Laboratory data

Q: What density has been measured for La3Ge1.48Se7 (hexagonal, X-ray density)?
A: 5.839 g/cm³.